{"formula": "MgSiO3 (Pbca, at 589 nm, enstatite (orthorhombic), greatest principal value)", "source": "measured", "refractive index": 1.657}